composition, source, electronic permittivity
HgTe (77 K), lab-measured, 15.2
"ZnTe (F-43m, zincblende)", lab-measured, 6.75
"Sb2Se3 (Sb2S3 type, along c, 90 K)", lab-measured, 15.1
"LaSrGaO4 (tetragonal, along c)", lab-measured, 4.02
"CdS (along c, 300 K)", lab-measured, 5.29
CsBr, lab-measured, 2.87
ZnS (square of refractive index), lab-measured, 5.13
"Bi2Te3 (free-carrier (Drude) part separated, in the basal plane, 298 K)", lab-measured, 80
CdS (along c), lab-measured, 5.31
"MgF2 (P42/mnm, rutile)", lab-measured, 1.9
SiO2, lab-measured, 2.25
"Na0.43Ca0.57Al1.57Si2.43O8 (plagioclase, optical frequencies, natural mineral)", lab-measured, 2.45
Si (low-frequency limit of interband (electronic) response), lab-measured, 11.8
"GaP (F-43m, zinc-blende)", lab-measured, 9.1
"KAlSi2O6 (leucite, at optical frequencies, natural mineral, in the basal plane)", lab-measured, 2.27
GaSe, lab-measured, 6.55
"KCl (square of refractive index, labelled sodium D line)", lab-measured, 2.13
LiBr, lab-measured, 3.22
AgCNO (fulminate), lab-measured, 6.8
GaAs (cubic), lab-measured, 10.86
"Na0.65Ca0.35Al1.35Si2.65O8 (plagioclase, at optical frequencies, natural sample)", lab-measured, 2.41
PbZrO3, lab-measured, 4.8
LiF (cubic), lab-measured, 1.9
MgO, lab-measured, 2.94
In2S3, lab-measured, 6.5
"Rb2MnCl4 (I4/mmm, K2NiF4 type, along c, 300 K)", lab-measured, 3.2
"GaP0.56As0.44 (n below 1e16 cm-3, 300 K)", lab-measured, 9.53
"CdSe (P63mc, wurtzite, directional average)", lab-measured, 6.1
"SnTe (8e+20 carriers per cm³, p-type, 300 K)", lab-measured, 38.8
CeO2, lab-measured, 5.31
InSb (600 K), lab-measured, 14.9
GaP (optical dielectric constant), lab-measured, 9.1